When Ti5Si3 (298.15 K) is measured, the standard entropy is 217 J/(mol K).

When Ag2SO4 (orthorhombic, 298 K) is measured, the standard entropy is 200 J/(mol K).